Experiments find that Sn (from measured elastic properties) has a longitudinal speed of sound of 3220 m/s. Experiments find that P2O5 (amorphous) has a longitudinal speed of sound of 3940 m/s. Experiments find that Cu (annealed) has a longitudinal speed of sound of 4770 m/s. Experiments find that Zn4Si2O7(OH)2(H2O) (hemimorphite, near b-c plane; along = direction cosines, along [0.022,-0.500,0.866], 298 K) has a longitudinal speed of sound of 5520 m/s. Experiment gives Zn4Si2O7(OH)2(H2O) (hemimorphite, near b-c plane; along = direction cosines, along [0.008,0.500,0.866], 298 K) a longitudinal speed of sound of 5540 m/s. Experiments find that Cu has a longitudinal speed of sound of 4610 m/s. Experiment gives Pt (along [100]) a longitudinal speed of sound of 4020 m/s. Experiments find that Al72Pd19.5Mn8.5 (icosahedral quasicrystal) has a longitudinal speed of sound of 6630 m/s. Experiments find that SiO2 (along x axis, along a) has a longitudinal speed of sound of 5750 m/s. Experiments find that Bi2Te3 (along c) has a longitudinal speed of sound of 2500 m/s. Experiments find that H2O (ice, 253 K) has a longitudinal speed of sound of 3840 m/s. Experiments find that Pb (bulk, 293 K) has a longitudinal speed of sound of 2050 m/s.